composition & method & linear thermal expansion coefficient [10⁻⁶/K] \\
\hline
Sr (Fm-3m, fcc, 283 K) & experiment & 22.45 \\
AlN (P63mc, wurtzite) & experiment & 4.013 \\
U0.8Pu0.2O2 (Fm-3m, CaF2 type, mean up to 1270 K) & experiment & 10.3 \\
Re (hexagonal) & experiment & 6.6 \\